Measured properties

compound, source, melting point [°C]
(XeF6)(GeF4), experimental, 135
MgO (periclase), experimental, 2827
NaHS (melts to a black liquid), experimental, 350
Ti3Sn (congruent), experimental, 1670
H2Se, experimental, -64
LuI3 (Ce-doped), experimental, 1050
"TiMn (incongruent, peritectic)", experimental, 1200
CsAgCl2, experimental, 312
Na2HfCl6 (congruent), experimental, 660
"Sn (white tin, tetragonal)", experimental, 231.93
HfB2, experimental, 3380
CrB, experimental, 2070
BaTiO3, experimental, 1630
BaS, experimental, 2227
"Cs2MnGe3Se8 (orthorhombic, approximate)", experimental, 708
Ag0.855Cd0.145 (melting point or solidus), experimental, 850